[experimental] NaCl (Fm-3m, NaCl type): electronic permittivity = 2.34
[experimental] AgI (square of refractive index, labelled sodium D line): electronic permittivity = 4.85
[experimental] HgTe (F-43m, zincblende): electronic permittivity = 14
[experimental] PbTe (5e+17 carriers per cm³, p-type, 77 K): electronic permittivity = 38.5